Values from experiment

In the laboratory, AgF2 (orthorhombic) shows a unit cell of a = 5.073 Å, b = 5.529 Å, c = 5.813 Å. According to lab measurements, Al(OH)3 (nordstrandite) has a unit cell of a = 6.148 Å, b = 6.936 Å, c = 5.074 Å. According to lab measurements, K2Ge4Se8 (monoclinic) has a unit cell of a = 7.375 Å, b = 12.239 Å, c = 17.468 Å. According to lab measurements, Th (Im-3m, β (bcc), high-temperature phase, above 1360 C) has a unit cell of a = 4.11 Å. In the laboratory, Ta2O5 (α-tetragonal (high-temperature)) shows a unit cell of a = 3.8 Å, c = 35.67 Å. In the laboratory, NiAl3 (orthorhombic) shows a unit cell of a = 6.6 Å, b = 7.35 Å, c = 4.8 Å. In the laboratory, U(PO4)(OH) (vyacheslavite) shows a unit cell of a = 6.96 Å, b = 9.07 Å, c = 12.27 Å. According to lab measurements, YTiO3 (GdFeO3-type perovskite, ambient conditions) has a unit cell of a = 5.338 Å, b = 5.69 Å, c = 7.613 Å. In the laboratory, MoO3 (orthorhombic) shows a unit cell of b = 13.94 Å. In the laboratory, GdNiGe3 (SmNiGe3 type) shows a unit cell of a = 21.545 Å, b = 4.079 Å, c = 4.073 Å. According to lab measurements, Na2K3Ca10Al15(PO4)21(OH)7(H2O)26 (englishite) has a unit cell of a = 38.43 Å, b = 11.86 Å, c = 20.67 Å. In the laboratory, Fe0.5Mn0.415Al0.075C0.01 (Fm-3m, polycrystal, fcc austenite, 298 K) shows a unit cell of a = 3.652 Å. In the laboratory, Cr3Si (cubic) shows a unit cell of a = 4.555 Å. In the laboratory, Cu3BiS3 (film, orthorhombic) shows a unit cell of a = 7.723 Å, b = 10.395 Å, c = 6.716 Å. According to lab measurements, Al63.6Cu24.5Fe11.9 (P1 pentagonal quasicrystal, period along fivefold axis, along c) has a unit cell of c = 52.31 Å. According to lab measurements, KFeSi3O8 (Fe-sanidine) has a unit cell of a = 8.689 Å, b = 13.12 Å, c = 7.319 Å. In the laboratory, KAlSi3O8 (microcline) shows a unit cell of a = 8.58 Å, b = 12.96 Å, c = 7.21 Å. In the laboratory, BaS (Fm-3m, NaCl type (B1)) shows a unit cell of a = 6.36 Å. In the laboratory, NH4BF4 (cubic) shows a unit cell of a = 7.565 Å. According to lab measurements, KAlSi3O8 (triclinic K-feldspar, diagenetic, natural) has a unit cell of c = 7.212 Å. In the laboratory, Ca3Al2(OH)12 (Ia-3d, hydrogarnet, 298 K) shows a unit cell of a = 12.57 Å. According to lab measurements, K0.33H0.33V0.33W0.67O3 (hexagonal WO3 type) has a unit cell of a = 7.25 Å, c = 3.87 Å. According to lab measurements, La2O2SO4 (powder, monoclinic) has a unit cell of a = 14.344 Å, b = 4.286 Å, c = 8.397 Å. In the laboratory, Ca5SiP2O12 (P-3m1) shows a unit cell of a = 5.22 Å, c = 6.91 Å. According to lab measurements, MnAu (tetragonally distorted CsCl type, phase stable below 600 C) has a unit cell of a = 3.29 Å, c = 3.15 Å. According to lab measurements, La2Be2O5 (monoclinic) has a unit cell of a = 7.536 Å, b = 7.348 Å, c = 7.439 Å. According to lab measurements, Rh0.248Mn0.752 (Fm-3m, γ-Mn (fcc), quenched from 1050 °C) has a unit cell of a = 3.812 Å. According to lab measurements, Zn3Hg (γ, β'-Cu3Ti type, phase range 70-77% Zn) has a unit cell of a = 2.708 Å, b = 4.696 Å, c = 5.471 Å. In the laboratory, Sr2Nd8(SiO4)6O2 (P63/m, apatite) shows a unit cell of a = 9.57 Å, c = 7.09 Å. According to lab measurements, CaTiO3 (perovskite, Pcmn setting, 298 K) has a unit cell of a = 5.367 Å, b = 7.644 Å, c = 5.443 Å. According to lab measurements, CuAl6(PO4)4(OH)8(H2O)4 (turquoise, triclinic) has a unit cell of b = 7.633 Å. According to lab measurements, Cd3Mn2Ge3O12 (garnet) has a unit cell of a = 12.27 Å.